Table 2. Forbidden gap of some solids
Material	E_g (eV)
OsP₂	1.2
OsW	0